compound, source, melting point [K]
LaS, experimental, 2600
Y2O3 (cubic), experimental, 2683
SiCl4 (triple point), experimental, 205.5
Cu, experimental, 1351